| formula | cohesive energy [kJ/mol], measured |
|---|---|
| Sb (rhombohedral, enthalpy of atomization at 298 K, 298 K) | 262 |
| Ga (sublimation enthalpy to atoms) | 272 |
| Os (sublimation enthalpy at 298 K, 298 K) | 787 |
| Re (P63/mmc, hexagonal close-packed, enthalpy of sublimation) | 791 |